compound & method & vacancy formation energy [eV] \\
\hline
Fe3Al (DO3, for Fe) & experiment & 1.2 \\